Ca5(PO4)3OH (ceramic, hydroxyapatite, water vapour pressure below 4.0 kPa, for Sr, 1273 to 1673 K) by measurement -> activation energy of diffusion 3.5 eV
Pt (for Pt) by measurement -> activation energy of diffusion 2.8 eV
Ti (Im-3m, β (bcc), self-diffusion, component assigned to monovacancy mechanism, for Ti) by measurement -> activation energy of diffusion 2.6 eV
CsI (for Rb) by measurement -> activation energy of diffusion 1.1 eV
FeCo (Fm-3m, fcc, disordered equiatomic alloy, for Fe, 1285 to 1437 K) by measurement -> activation energy of diffusion 3 eV
LiC6 (stage-1, ordered phase, low-temperature side of relaxation-rate maximum, for Li) by measurement -> activation energy of diffusion 0.6 eV
Au (for Au) by measurement -> activation energy of diffusion 2 eV
Fe2O3 (lattice diffusion, for O) by measurement -> activation energy of diffusion 3.4 eV
Fe0.85S (polycrystal, for Fe, 623 to 973 K) by measurement -> activation energy of diffusion 0.97 eV
Si (apparent activation energy, for Au) by measurement -> activation energy of diffusion 1.1 eV
Ca2.7Sr0.3Co4O9 (ceramic, chemical diffusion, oxygen non-stoichiometric (O9+delta), for O, 923 to 1023 K) by measurement -> activation energy of diffusion 1 eV
SiO2 (amorphous, film, protons in thermal oxide, for H) by measurement -> activation energy of diffusion 0.75 eV